Experimental results

composition & method & bond length [Å] \\
\hline
Cu0.999925Fe0.000075 (around dilute Fe impurity, hydrogen-reduced alloy, for Fe-Cu) & experiment & 2.54 \\
Se(CN)2 (orthorhombic, for Se-C) & experiment & 1.86 \\
FeCr2O4 (Fd-3m, chromite, tetrahedral site, for Fe-O) & experiment & 2.006 \\
Na2Mn3Cl8 (R-3m, powder, longer of two Mn-Cl distances, for Mn-Cl, 300 K) & experiment & 2.594 \\
Se(SCN)2 (Pnma, orthorhombic, for S-C) & experiment & 1.69 \\
Li (Im-3m, bcc, for Li-Li, 300 K) & experiment & 3.03 \\
Co2SiO4 (Pnma, olivine, mean of M(2) octahedron, for Co-O) & experiment & 2.142 \\
Fe80B20 (amorphous, for Fe-Fe) & experiment & 2.57 \\